[experimental] GaAs: bulk modulus = 70 GPa
[experimental] Fe: bulk modulus = 170.6 GPa